Q: What static permittivity has been measured for CaZrO3 (ceramic, microwave/millimetre-wave frequency)?
A: 30.

Task: give the experimental result for CaTa2O6 (ceramic, at microwave frequencies).
Answer: static permittivity 21.2